| formula | density [g/cm³], measured |
|---|---|
| Ba2CaMgAl2F14 (usovite, calculated from X-ray cell) | 4.26 |
| Mn3O4 (I41/amd, hausmannite) | 4.86 |
| Na2Sn(OH)6 | 3.06 |
| VO1.23 (Fm-3m, NaCl type, 21.2% total lattice vacancies) | 5.329 |
| FeTiO3 (R-3, ilmenite, printed as specific gravity) | 4.7 |
| Nd (P63/mmc, hcp) | 6.9 |
| PbCrO4 (specific gravity at 60/60 F) | 6.12 |
| Fe0.924Si0.076 (nominal 4% Si by weight) | 7.65 |
| CaSO4(H2O)2 (alabaster, massive) | 2.3 |
| MnF3 (C2/c, powder, monoclinic, VF3 type, 291 K) | 3.701 |
| CaSO4 (anhydrite, specific gravity) | 3 |
| K2Mg(SO4)2(H2O)6 (P21/c, picromerite, specific gravity) | 2.028 |
| ThNi2Si2 (I4/mmm, ThCr2Si2 type, X-ray density) | 8.49 |
| Ag (electrolytic, 298 K) | 10.5 |
| YbGeSe3 (experimental density) | 4.01 |
| MoB2 (hexagonal, theoretical density) | 7.99 |